Measurements on La2S3 (I-43d, at 550 nm, γ, Th3P4-defect structure) yield a refractive index of 2.8. Measurements on Y2(SiO4)(CO3) (at 589 nm, iimoriite, triclinic mineral) yield a refractive index of 1.824. Measurements on CuAs2O4 (at 589 nm, trippkeite, natural mineral, in the basal plane) yield a refractive index of 1.9. By experiment, one obtains for Ca4(Si3O8)(OH)2F2(H2O)2 (at 589 nm, zeophyllite, triclinic) a refractive index of 1.5685. By experiment, one obtains for LiI (at 470 nm, 6Li isotope, Eu-doped scintillator) a refractive index of 1.96. By experiment, one obtains for NH4Al(SO4)2(H2O)12 (at 214 nm, alum) a refractive index of 1.5435. By experiment, one obtains for CaAl12O19 (at 589 nm, hexagonal, very little SiO2, TiO2 and Fe2O3 impurity, along c) a refractive index of 1.75. By experiment, one obtains for Ca5Si2O7(CO3)2 (P21/c, at 589 nm, tilleyite, least principal value) a refractive index of 1.612. By experiment, one obtains for Tl2SeO4 (at 589 nm, orthorhombic, greatest principal value) a refractive index of 1.964. Measurements on CaAl2Si2O8 (at 589 nm, anorthite, high-temperature, least principal value) yield a refractive index of 1.575. By experiment, one obtains for LiNbO3 (at 530 nm, along c, 293 K) a refractive index of 2.23. Measurements on Ag (at 1600 nm) yield a refractive index of 0.495. Measurements on MgF2 (polycrystal, at 587.6 nm, hot-pressed) yield a refractive index of 1.389. Measurements on Na0.75Ca0.25Al1.25Si2.75O8 (at 589 nm, plagioclase (oligoclase), natural, An25, least principal value) yield a refractive index of 1.5417. Measurements on CdTe (infrared) yield a refractive index of 2.68. By experiment, one obtains for Tl3AsS4 (at 1150 nm, along [001], 298 K) a refractive index of 2.63. Measurements on As2S3 (amorphous, film, at 1240 nm, as evaporated, 2.36 um film) yield a refractive index of 2.331. Measurements on TiO2 (film, at 530 nm, evaporated from Ti3O5, substrate 200 C) yield a refractive index of 2.28. Measurements on LiAl(SiO3)2 (at 589 nm, spodumene) yield a refractive index of 1.666. Measurements on CaF2 (rounded value) yield a refractive index of 1.4. By experiment, one obtains for FeO(OH) (Cmcm, at 589 nm, lepidocrocite (γ), greatest principal value) a refractive index of 2.51. Measurements on Na3Mn(PO4)(CO3) (P21/m, at 589 nm, sidorenkite, middle principal value) yield a refractive index of 1.563. Measurements on Ge (infrared, typical value in transparent range) yield a refractive index of 4. By experiment, one obtains for Na3AsO4(H2O)12 (at 589 nm, hexagonal) a refractive index of 1.4589. By experiment, one obtains for Ca5(PO4)3F (P63/m, at 589 nm, fluorapatite, natural crystal, 0.41% Cl and 1.43% rare earths, in the basal plane) a refractive index of 1.636. By experiment, one obtains for Rh(NH3)6Cl3 a refractive index of 1.679. By experiment, one obtains for ZnS (film, at 600 nm, evaporated layer) a refractive index of 2.36. By experiment, one obtains for ZnF2 (at 589 nm, middle principal value) a refractive index of 1.495. By experiment, one obtains for Na4Fe(CN)6(H2O)10 (at 589 nm, greatest principal value) a refractive index of 1.544. By experiment, one obtains for Zn2SiO4 (at 589 nm, willemite, single value) a refractive index of 1.69. Measurements on BaAl2Si2O8 (at 589 nm, celsian, single listed value) yield a refractive index of 1.59. By experiment, one obtains for Fe2O3 (at 589 nm, hematite, mean over directions) a refractive index of 3.1.